Measurements on Si (after 60 min ultrasonic irradiation, 10 um below surface, 20 cN load, 10 s dwell, 300 K) yield a microindentation hardness of 11.83 GPa.
Measurements on SiO2 ((0001) face, quartz, clear quartz, load 0.50 N) yield a microindentation hardness of 9.7089 GPa.
By experiment, one obtains for Ni4B3 (298 K) a microindentation hardness of 14.6 GPa.
By experiment, one obtains for CdSnAs2 a microindentation hardness of 3.95 GPa.
Measurements on Ga2O3 (C2/m, (100) face, β) yield a microindentation hardness of 8.32 GPa.
Measurements on Nb3B4 (load 0.3 N, 298 K) yield a microindentation hardness of 22.5 GPa.
By experiment, one obtains for SiO2 (amorphous, quartz glass, 20 mN load, uncoated, unimplanted) a microindentation hardness of 9.3 GPa.
Measurements on TiSi2 (293 K) yield a microindentation hardness of 7.76 GPa.
By experiment, one obtains for ZrSi0.96 (film, orthorhombic ZrSi, sputtered at 0.5 Pa, -500 V bias) a microindentation hardness of 15 GPa.
Measurements on ZnSnAs2 (I-42d, chalcopyrite) yield a microindentation hardness of 4.55 GPa.
By experiment, one obtains for TbB6 (load 1 N, 298 K) a microindentation hardness of 22.6 GPa.
Measurements on KCl yield a microindentation hardness of 0.177 GPa.
By experiment, one obtains for BN ((111) face, cubic) a microindentation hardness of 45.9 GPa.
Measurements on Nb (polycrystal, Berkovich indenter, 2 N load) yield a microindentation hardness of 1.1 GPa.
By experiment, one obtains for Si3N4 (ceramic) a microindentation hardness of 24 GPa.
By experiment, one obtains for WSi2 (I4/mmm, tetragonal, load 0.5 N) a microindentation hardness of 10.74 GPa.